According to lab measurements, ZnO (hexagonal (6mm)) has an elastic constant C12 of 121 GPa.
In the laboratory, Nb (bcc) shows an elastic constant C12 of 134 GPa.